{"formula": "Fe (1373 K)", "source": "experimental", "mean surface energy [J/m²]": 2}